Laboratory data

Q: What Vickers or Knoop hardness has been measured for CrN (Fm-3m, rock salt)?
A: 11 GPa.

Q: What Vickers or Knoop hardness has been measured for NbSi2 (P6222, C40)?
A: 10 GPa.

Q: What Vickers or Knoop hardness has been measured for W2C (P63/mmc, Fe2N type)?
A: 29 GPa.